Q: What thermal conductivity has been measured for UO2 (1073 K)?
A: 2.9 W/(m K).

Q: What thermal conductivity has been measured for Mg (P63/mmc, hcp, 293 K)?
A: 159 W/(m K).

Q: What thermal conductivity has been measured for Al6Si2O13 (ceramic, mullite, corrected to zero porosity, 673 K)?
A: 4.4 W/(m K).

Q: What thermal conductivity has been measured for C (Fd-3m, diamond, type Ib, 1-100 ppm N)?
A: 2000 W/(m K).